formula & method & unit cell \\
\hline
P4S10 & experiment & a = 9.07 Å, b = 9.07 Å, c = 9.16 Å \\
Tl2Mn2(BeF4)3 (P213, powder, langbeinite type) & experiment & a = 10.255 Å \\
TiC0.5N0.5 (Fm-3m, NaCl type) & experiment & a = 4.286 Å \\
Cu2Yb2O5 (powder, orthorhombic indexing, axis b') & experiment & b = 10.702 Å \\